Reported measurements

Rb2S (Fm-3m, antifluorite, to anticottunite (anti-PbCl2)) | measured | transition pressure 0.7 GPa
NH4ClO4 (orthorhombic, to unidentified high-pressure phase, from compression cusp) | measured | transition pressure 3.1 GPa